Experiment gives Na3VO4 (cubic) a unit cell of a = 7.6 Å. Experiment gives MnO(OH) (manganite) a unit cell of a = 8.98 Å, b = 5.28 Å, c = 5.71 Å. Experiments find that H0.05WO3 (tetragonal) has a unit cell of a = 5.228 Å, c = 3.881 Å. Experiments find that YBa2Cu2.85Ni0.15O7 (ceramic, nominal composition, oxygen content 7-delta) has a unit cell of a = 3.833 Å, b = 3.878 Å, c = 11.673 Å. Experiments find that Ca2BaSi3O9 (walstromite, natural, triclinic cell) has a unit cell of a = 6.743 Å, b = 9.607 Å, c = 6.687 Å. Experiment gives Mg2GeO4 (Fd-3m, powder, spinel) a unit cell of a = 8.25 Å. Experiments find that Fe21W2C6 (Fm-3m, Cr23C6 type) has a unit cell of a = 10.54 Å. Experiments find that (NH4)2ZrF6 (orthorhombic) has a unit cell of a = 13.44 Å, b = 11.64 Å, c = 7.72 Å. Experiment gives NiP3 (Im-3, skutterudite) a unit cell of a = 7.816 Å. Experiments find that Fe5Sn4 (high-temperature form, NiAs type) has a unit cell of a = 4.24 Å. Experiment gives SmMnO3 (orthorhombic) a unit cell of a = 5.359 Å, b = 5.843 Å, c = 7.482 Å. Experiments find that Cs2SnBr6 (J1_1 (K2PtCl6 type)) has a unit cell of a = 10.79 Å. Experiments find that HoMnO3 (GdFeO3 type, Pbnm setting) has a unit cell of a = 5.256 Å, b = 5.833 Å, c = 7.36 Å. Experiment gives Ac2S3 (I-43d, D7_3) a unit cell of a = 8.97 Å. Experiment gives P4S4 (α) a unit cell of a = 9.779 Å, b = 9.055 Å, c = 8.759 Å. Experiments find that Al2O3 (δ, tetragonal) has a unit cell of a = 7.96 Å, c = 23.4 Å.